Reported measurements

Experiment gives Si (neutral-defect contribution to intrinsic diffusivity, for B) a diffusion prefactor D0 of 0.037 cm²/s.

Experiment gives Ni (for Sn, 1242 to 1642 K) a diffusion prefactor D0 of 4.6 cm²/s.

Experiments find that Mg2SiO4 (both buffers together, for Mg, along [100] and [010], 1373 to 1723 K) has a diffusion prefactor D0 of 0.506 cm²/s.

Experiments find that Al (0.022 at% Be, for Be, 773 to 908 K) has a diffusion prefactor D0 of 126 cm²/s.